| formula | unit cell, lab-measured |
|---|---|
| K8Sn46 (Pm-3n, type I clathrate, nominal composition, possibly Sn-deficient) | a = 12.03 Å |